YS (calculated from measured sound velocities, elastic) by measurement -> Debye temperature 370 K
B (crystalline, calorimetric) by measurement -> Debye temperature 1219 K
CsBr (Pm-3m, CsCl type, calorimetric) by measurement -> Debye temperature 130 K
C (amorphous, amorphous fullerite (collapsed C60), approximate; synthesized from C60 at high pressure and temperature, calorimetric) by measurement -> Debye temperature 1450 K
S (orthorhombic, calorimetric, 0 to 10 K) by measurement -> Debye temperature 165 K
Ar (solid, fit where Cv is about half the Dulong-Petit value, calorimetric) by measurement -> Debye temperature 85 K
LiF (elastic) by measurement -> Debye temperature 734.1 K
Co (effective value at T near half the Debye temperature, calorimetric) by measurement -> Debye temperature 440 K